Experiment gives LuN (cubic, theoretical) a density of 11.59 g/cm³.
Experiment gives PbO (tetragonal) a density of 9.355 g/cm³.
Experiments find that Ta2O5 (tetragonal (high)) has a density of 8.5 g/cm³.
Experiments find that W (given as relative density) has a density of 19.2 g/cm³.
Experiments find that Zr3Si2 (P4/mbm, D5_a tetragonal) has a density of 5.86 g/cm³.
Experiments find that PbMoO4 (wulfenite, specific gravity of mineral) has a density of 6.8 g/cm³.
Experiments find that NaBePO4 (P21/c, beryllonite) has a density of 2.85 g/cm³.
Experiments find that P3N5 (γ) has a density of 3.65 g/cm³.
Experiment gives Ag3SbS3 (pyrargyrite, 298 K) a density of 5.85 g/cm³.
Experiment gives Li3Na3Al2F12 (cryolithionite) a density of 2.774 g/cm³.
Experiment gives Ba(Tb0.5Nb0.5)O3 (perovskite-type) a density of 6.831 g/cm³.
Experiment gives Th(BH4)4 (tetragonal) a density of 2.5 g/cm³.
Experiment gives LaSi2 (I41/amd, α-ThSi2 type) a density of 5.05 g/cm³.
Experiment gives InCl2 (rhombic, 298 K) a density of 3.655 g/cm³.
Experiments find that Zr (P63/mmc, α (hcp), 298 K) has a density of 6.507 g/cm³.
Experiment gives MgF2 (sellaite) a density of 3.177 g/cm³.
Experiment gives W (listed as specific gravity) a density of 19.3 g/cm³.
Experiments find that CsCa(NH2)3 (Pnma, distorted perovskite) has a density of 2.58 g/cm³.
Experiments find that Ti (initial density of shock-wave samples) has a density of 4.51 g/cm³.
Experiments find that MnAs (powder, 293 K) has a density of 6.17 g/cm³.
Experiment gives GdN (cubic, theoretical density) a density of 9.1 g/cm³.
Experiment gives Ni (polycrystal, wrought annealed, 99.5% pure) a density of 8.89 g/cm³.
Experiments find that NH4Al(SO4)2(H2O)12 (cubic (ammonia alum)) has a density of 1.645 g/cm³.
Experiments find that LaZn0.5Ru0.5O3 (perovskite, X-ray density) has a density of 7.086 g/cm³.
Experiment gives Dy (hcp) a density of 8.559 g/cm³.
Experiment gives Be (298 K) a density of 1.84 g/cm³.
Experiment gives Na2Mg3Al2Si8O22(OH)2 (glaucophane) a density of 2.91 g/cm³.
Experiments find that Ca5(PO4)3F (apatite) has a density of 3.19 g/cm³.
Experiments find that Sc(OH)3 has a density of 2.65 g/cm³.
Experiment gives Pu (δ, cubic, phase stable 319 to 451 C) a density of 15.92 g/cm³.
Experiment gives CdLa2O2Se2 (tetragonal, calculated from lattice parameters) a density of 6.239 g/cm³.
Experiment gives RuSi (Pm-3m, β, B2) a density of 8.5 g/cm³.